Values from experiment

Experiments find that Fe0.65Mn0.35 (γ, approximate average at dilute 119Sn impurity (1 at.%), for Sn, 0 K) has a hyperfine field of 175 kOe.

Experiments find that Sm2Fe17N2.6 (18f site, for Fe, 85 K) has a hyperfine field of 355 kOe.

Experiments find that Fe3NiN (face-center site, for Fe, 300 K) has a hyperfine field of 205 kOe.

Experiments find that Th2Fe17N2.6 (18f site average, for Fe, 85 K) has a hyperfine field of 327 kOe.

Experiment gives La0.3Sr0.7FeO3 (perovskite, high-spin Fe3+ site, for Fe, 4.2 K) a hyperfine field of 460 kOe.

Experiment gives Fe0.921C0.079 (martensite, Fe nearest neighbour to tetrahedral C, for Fe, 77 K) a hyperfine field of 320 kOe.

Experiment gives Gd2FeSbO7 (Fd-3m, powder, pyrochlore, single sextet, broadened lines, for Fe, 5 K) a hyperfine field of 483 kOe.

Experiment gives Fe (dilute Cs-133 impurity in Fe, intermediate-field vacancy-associated site, implanted Xe-133 source, for Cs) a hyperfine field of 135 kOe.

Experiments find that Fe3O4 (Fd-3m, spinel, A site Fe3+, for Fe, 298 K) has a hyperfine field of 489 kOe.

Experiment gives Fe3Ge (P63/mmc, hexagonal D0_19 (ε), for Fe, 298 K) a hyperfine field of 239 kOe.

Experiments find that Fe4(Fe(CN)6)3 (Turnbull's blue, high-spin Fe3+ site, for Fe, 1.6 K) has a hyperfine field of 543 kOe.

Experiment gives Co (for Co) a hyperfine field of 223 kOe.